Measured properties

By experiment, one obtains for NaOH(H2O) (congruent) a melting point of 337 K.
By experiment, one obtains for La (b.c.c.) a melting point of 1193 K.
Measurements on Mn (delta) yield a melting point of 1519 K.
By experiment, one obtains for Si (approximate value) a melting point of 1680 K.